Measured properties

As measured, Ca (fcc) is found to have a unit cell of a = 5.56 Å.
Ho3Ba5Cu8O18 was studied experimentally, and its unit cell equals a = 3.83 Å, b = 3.88 Å, c = 31.01 Å.